Values from experiment

As measured, VO2 (M3) is found to have a monoclinic angle β of 92 °.

As measured, HoBr3(H2O)6 (monoclinic) is found to have a monoclinic angle β of 93 °.

As measured, Cd2(OH)2SO4 (β) is found to have a monoclinic angle β of 116 °.

As measured, Eu3Ga2 is found to have a monoclinic angle β of 109 °.